For K₂FeGe₃Se₈, the band gap is approximately 1.95 eV. It takes 1.3 eV to lift an electron across the band gap of CdCr₂Se₄.